Researchers measured Mn0.40Ni0.20Fe2.40O4 (90 K) and found that its magnetic anisotropy constant is -0.012 MJ/m³. When (Gd0.95Tb0.05)24Fe76 (amorphous, film, uniaxial Ku, perpendicular to film) is measured, the magnetic anisotropy constant is 0.035 MJ/m³.